BiTe (P-3m1, tsumoite, natural mineral, directly measured) was studied experimentally, and its density equals 8.16 g/cm³.

CePO4(H2O) (rhabdophane) was studied experimentally, and its density equals 3.97 g/cm³.

(Y2O3)0.9(ZrO2)0.1 was studied experimentally, and its density equals 5.082 g/cm³.

As measured, Al2O3 (R-3c, sapphire) is found to have a density of 3.95 g/cm³.

As measured, W (wire) is found to have a density of 19.3 g/cm³.

As measured, Pt0.826Rh0.174 (298 K) is found to have a density of 19.97 g/cm³.

As measured, Pb2(TeO3)(SO4) (adanite, monoclinic, calculated from X-ray cell) is found to have a density of 6.643 g/cm³.

Mg (P63/mmc, hcp, 293 K) was studied experimentally, and its density equals 1.7 g/cm³.

As measured, ZnS (sphalerite, mean value for mineral) is found to have a density of 4.2 g/cm³.

As measured, CuH is found to have a density of 6.39 g/cm³.

PbFe4O7 (plumboferrite, hexagonal) was studied experimentally, and its density equals 6.07 g/cm³.

As measured, Os (293 K) is found to have a density of 22.58 g/cm³.